Experimental results

- LiF (Fm-3m, rock-salt, 298 K): heat capacity (lab-measured) 41.9 J/(mol K)
- Na2CO3(H2O)10 (298 K): heat capacity (lab-measured) 550 J/(mol K)
- Ba (298 K): heat capacity (lab-measured) 28.07 J/(mol K)
- EuCl3 (P63/m, hexagonal, 298.15 K): heat capacity (lab-measured) 107 J/(mol K)